BP (F-43m, film, sphalerite, p-type, excess boron, epitaxial on silicon) by measurement -> unit cell a = 4.538 Å
MoO3 (297 K) by measurement -> unit cell a = 3.967 Å, c = 3.703 Å
Ba3Nb17O26 (P4/m) by measurement -> unit cell a = 12.1 Å, c = 4.148 Å
(Na0.682Ce0.318)(Ti0.834Nb0.166)O3 (GdFeO3-type perovskite, natural loparite-(Ce), Pbnm setting) by measurement -> unit cell a = 5.511 Å, b = 5.508 Å, c = 7.796 Å
Ca2(SiO3OH)(OH) (dicalcium silicate α-hydrate, orthorhombic) by measurement -> unit cell b = 9.22 Å, c = 10.61 Å
LiAlSiO4(H2O) (Li-A(BW) zeolite) by measurement -> unit cell a = 10.3 Å, b = 8.2 Å, c = 5 Å
CaAl2Si2O8 (anorthite) by measurement -> unit cell a = 8.21 Å, b = 12.95 Å, c = 14.16 Å
SrZnSi (P63/mmc, Ni2In type) by measurement -> unit cell a = 4.3 Å, c = 9.02 Å
BiAlO3 (tetragonal perovskite) by measurement -> unit cell a = 7.61 Å, c = 7.94 Å
Lu5Pd4Ge8 (Tm5Pd4Ge8 type, 298 K) by measurement -> unit cell a = 5.741 Å, b = 13.709 Å, c = 8.342 Å
Zr (hexagonal) by measurement -> unit cell a = 3.23 Å
FeOCl by measurement -> unit cell b = 7.92 Å
USSe (PbCl2 type) by measurement -> unit cell a = 4.18 Å, b = 7.33 Å, c = 8.6 Å
AlCa3Cd17 (R3) by measurement -> unit cell a = 22.134 Å, c = 27.108 Å
Cu2FeSiS4 (orthorhombic) by measurement -> unit cell b = 6.411 Å
NaFeF3 (orthorhombic perovskite, Pnma) by measurement -> unit cell a = 5.661 Å, b = 7.88 Å, c = 5.484 Å
Ce (Fm-3m, β, A1) by measurement -> unit cell a = 5.172 Å
Cd0.4Fe1.6SnS4 by measurement -> unit cell a = 10.46 Å
Cs2MnF5(H2O) by measurement -> unit cell a = 9.727 Å, b = 8.668 Å, c = 4.254 Å
SrMn2Fe16O27 (P63/mmc, powder, W-type hexaferrite) by measurement -> unit cell a = 5.898 Å, c = 32.8 Å
CsK0.5Ti1.5F6 (Fd-3m, RbNiCrF6 type) by measurement -> unit cell a = 10.746 Å
TiF2 (Fm-3m, powder, fluorite, 298 K) by measurement -> unit cell a = 5.155 Å
Fe2O3 (R-3c, hematite) by measurement -> unit cell a = 5.038 Å, c = 13.772 Å
Cs3YF6 (I4/mmm, tetragonal) by measurement -> unit cell a = 6.89 Å, c = 9.78 Å
CaS (Fm-3m, cubic) by measurement -> unit cell a = 5.683 Å
TmNiSn (TiNiSi type) by measurement -> unit cell a = 7 Å, b = 4.414 Å, c = 7.621 Å
Cs0.25MoO3 (copper-coloured monoclinic bronze) by measurement -> unit cell a = 6.425 Å, b = 7.543 Å, c = 8.169 Å
AlAs (298 K) by measurement -> unit cell a = 5.66 Å
Nd2SiS5 (La2GeS5 type, monoclinic, unique axis c) by measurement -> unit cell a = 7.74 Å, b = 7.48 Å, c = 12.434 Å
SrLa4Ti5O17 (orthorhombic) by measurement -> unit cell a = 5.549 Å, b = 31.299 Å, c = 3.91 Å
SiC (393R) by measurement -> unit cell a = 3.079 Å
Y3Co0.10Fe4.80Si0.10O12 (Ia-3d, garnet) by measurement -> unit cell a = 12.371 Å